Values from experiment

composition, source, unit cell
NH4Mn(H2O)2BP2O8(H2O) (hexagonal), lab-measured, "a = 9.652 Å, c = 15.792 Å"
Nd2(MoO4)3, lab-measured, "a = 16.788 Å, b = 11.719 Å, c = 15.849 Å"
"PdH0.66 (powder, β, fcc metal lattice, deuteride (H is deuterium), H content estimated from pressure-composition curve, 298 K)", lab-measured, a = 4.036 Å
"TiS2 (P-3m1, 1T)", lab-measured, "a = 3.405 Å, c = 5.699 Å"
PtMo (orthorhombic cell), lab-measured, "a = 4.475 Å, b = 2.729 Å, c = 4.914 Å"
"Nb0.63Ir0.37 (P42/mnm, σ-phase)", lab-measured, "a = 9.869 Å, c = 5.062 Å"
"LuNi2B2C (I4/mmm, 298 K)", lab-measured, c = 10.629 Å
Zr(HPO4)2(H2O)2 (γ), lab-measured, "a = 5.376 Å, b = 6.636 Å, c = 24.56 Å"
NiAl (ordered bcc), lab-measured, a = 2.88 Å
Gd2(SO4)3(H2O)8 (monoclinic), lab-measured, "a = 13.55 Å, b = 6.76 Å, c = 18.31 Å"
"FeCr (P42/mnm, sigma)", lab-measured, "a = 8.797 Å, c = 4.559 Å"
CaCu (α), lab-measured, "a = 38.8 Å, b = 4.271 Å, c = 5.894 Å"
"Gd3Co11B4 (P6/mmm, Ce3Co11B4 type, 298 K)", lab-measured, c = 9.842 Å
KMnO4 (barite type), lab-measured, b = 5.7 Å
"Ba3Y(PO4)3 (I-43d, powder, eulytite)", lab-measured, a = 10.464 Å
"PrB4 (P4/mbm, tetragonal, UB4 type)", lab-measured, "a = 7.2 Å, c = 4.11 Å"